Measured properties

| composition | saturation moment per atom [μB], measured |
|---|---|
| Y3Fe27.4V1.6H2.2 (C2/m, powder, 4.2 K) | 1.68 |
| Ho0.4Gd0.6Al2 (4.2 K) | 2.7 |
| CoMnSb (F-43m, C1b) | 1.33 |
| Rh2CoSb (in 7 kOe, 77 K) | 0.35 |